Measured properties

Q: What density has been measured for MgSm6Ge2S14 (hexagonal, calculated from lattice parameters)?
A: 5.087 g/cm³.

Q: What density has been measured for TiH2 (298 K)?
A: 3.752 g/cm³.